Experimental results

| composition | Curie temperature [K], lab-measured |
|---|---|
| Fe2P0.95B0.05 | 291 |
| Fe (powder) | 1050 |
| Fe7S8 (pyrrhotite) | 598 |
| Co2FeSi | 1100 |
| Fe1.45Ti0.55O3 (ceramic, ilmenite-hematite solid solution, approximate) | 610 |
| Fe0.3333TiS2 | 55 |
| La0.5Sr0.5MnO3 (ceramic, approximate, oxygen content near 3) | 310 |
| Ni2MnSn (L21) | 360 |
| Sm3Fe5O12 (garnet) | 562 |
| Fe0.45Pd0.55 (P4/mmm, L1_0, ordered) | 670 |
| Fe3C (Pnma, cementite) | 500 |
| La0.5Pr0.5(Fe0.88Si0.12)13 (Fm-3c, polycrystal, NaZn13 type, first-order transition) | 186 |
| La0.7Sr0.3MnO3 (film, strained epitaxial film on SrTiO3(001), with oxide islands and Ruddlesden-Popper inclusions) | 360 |
| La0.67Ba0.22Sr0.11Mn0.9Fe0.1O3 (Pnma, orthorhombic perovskite) | 190 |
| MnB2 | 143 |
| Ni | 626.5 |